Laboratory data

formula & method & electron–phonon coupling constant \\
\hline
Mo0.240Re0.204Ru0.299Pd0.117Pt0.140 (P63/mmc, hcp) & experiment & 0.49 \\
Pb0.8Tl0.2 (tunnelling) & experiment & 1.5 \\
NbC0.83 (ordered Nb6C5, ordered; derived from Tc, McMillan) & experiment & 0.69 \\
Nb3Sn (A15, heavily damaged (disordered) sample, residual resistivity 95.7 uohm cm) & experiment & 0.97 \\
Nb0.056Mo0.209Re0.294Ru0.344Rh0.097 (hcp) & experiment & 0.61 \\
Zr0.93Rh0.07 (bcc, from Tc and Debye temperature, mu* = 0.13 assumed, McMillan) & experiment & 0.8 \\
Li (point-contact (transport-like) lambda, free-electron model) & experiment & 0.25 \\
Ga (empirical, from tunnelling, Tc and specific heat) & experiment & 0.4 \\
Nb55Rh45 (amorphous, metallic glass) & experiment & 0.66 \\
HfNbTaTiZr (bcc, McMillan) & experiment & 0.77 \\
Li (recommended thermodynamic lambda) & experiment & 0.4 \\
V3Ga (Pm-3n, A15, McMillan) & experiment & 1.2 \\
Au (point-contact (transport-like) lambda, free-electron model) & experiment & 0.095 \\
V3Ga & experiment & 1.2 \\
Zr0.25Nb0.75 (bcc, from measured Tc with mu* = 0.13, McMillan) & experiment & 0.93 \\
Cd (recommended thermodynamic lambda) & experiment & 0.4 \\
Ag0.73Al0.27 & experiment & 0.3 \\
Nb (from Tc with mu* = 0.13, McMillan) & experiment & 0.97 \\
Nb3Sn (Pm-3n, A15) & experiment & 1.3 \\